composition & method & Vickers hardness [GPa] \\
\hline
(SiC)0.53(AlN)0.47 (ceramic, 2H, hot-pressed solid solution) & experiment & 18.81 \\
(Na2O)0.15(B2O3)0.85 (amorphous, annealed glass, batch composition, load 245 mN, 293 K) & experiment & 3.28 \\